Laboratory data

Researchers measured ThOI2 and found that its formation enthalpy is -237 kcal/mol. Researchers measured SmI3 (298 K) and found that its formation enthalpy is -148 kcal/mol. Researchers measured NH4Cl (CsCl type, 298 K) and found that its formation enthalpy is -75 kcal/mol. Researchers measured LaCl3 (298 K) and found that its formation enthalpy is -256 kcal/mol. Researchers measured Ca2P2O7 (SOL-A, 298 K) and found that its formation enthalpy is -798 kcal/mol. Researchers measured NH3OHCl (solid) and found that its formation enthalpy is -76 kcal/mol. When Pb2B10O17 (polycrystal, 298 K) is measured, the formation enthalpy is -1690 kcal/mol. When AgONC (fulminate, 298 K) is measured, the formation enthalpy is 43 kcal/mol. Researchers measured Sr(NO3)2(H2O)4 (298 K) and found that its formation enthalpy is -514 kcal/mol. When Lu(BrO3)3(H2O)9 (298 K) is measured, the formation enthalpy is -834 kcal/mol. Researchers measured MnTe (NiAs type, 298 K) and found that its formation enthalpy is -27 kcal/mol. When FeMoO4 (298 K) is measured, the formation enthalpy is -257 kcal/mol. When PdCl2 (orthorhombic, 298 K) is measured, the formation enthalpy is -41 kcal/mol. When Mo5Si3 (298 K) is measured, the formation enthalpy is -67 kcal/mol. When BeCl2 (298 K) is measured, the formation enthalpy is -113 kcal/mol. Researchers measured NiSO4 and found that its formation enthalpy is -216 kcal/mol. When Mg(ClO4)2 (298 K) is measured, the formation enthalpy is -136 kcal/mol. When Li2C2 is measured, the formation enthalpy is -11 kcal/mol. When LiBO2 (298 K) is measured, the formation enthalpy is -243 kcal/mol. When KClO3 (monoclinic, 298 K) is measured, the formation enthalpy is -94 kcal/mol. Researchers measured Ba(ClO4)2 (298 K) and found that its formation enthalpy is -191 kcal/mol. Researchers measured Bi2O3 (291 K) and found that its formation enthalpy is -137 kcal/mol. Researchers measured Ca2Fe2O5 (298 K) and found that its formation enthalpy is -511 kcal/mol. Researchers measured BaSO4 (precipitated, 291 K) and found that its formation enthalpy is -349 kcal/mol. Researchers measured Na2S(H2O)4.5 (291 K) and found that its formation enthalpy is -418 kcal/mol. Researchers measured MgCO3 (magnesite, 298 K) and found that its formation enthalpy is -266 kcal/mol. Researchers measured Ca3(PO4)2 (α (high-temperature form), 298 K) and found that its formation enthalpy is -982 kcal/mol. When HgO is measured, the formation enthalpy is -22 kcal/mol. Researchers measured VCl3 (298 K) and found that its formation enthalpy is -138 kcal/mol. Researchers measured CaMoO3 (298 K) and found that its formation enthalpy is -296 kcal/mol. When NH4CN (298 K) is measured, the formation enthalpy is 0.1 kcal/mol. Researchers measured BeO (298 K) and found that its formation enthalpy is -147 kcal/mol.